| Crystal | Eg (eV) |
|---|---|
| LiBi₄Nb₃O₁₄ | 3.0 |
| Ba₃Zn₆(TeO₆)(Si₂O₇)₂ | 4.4 |